formula	density (lab-measured) [g/cm³]
CaMg(OH)(AsO4) (P212121, adelite)	3.74
Mg0.5MnFe(TeO3)3(H2O)4.5 (P63/m, kinichilite, calculated from X-ray cell)	3.96